Measured properties

## ZrMo2O8 (Pmn21, orthorhombic, 298 K)
Experimental results
volume thermal expansion coefficient: -1.2 10⁻⁶/K

## Mg3Si4O10(OH)2 (talc)
Experimental results
volume thermal expansion coefficient: 21.6 10⁻⁶/K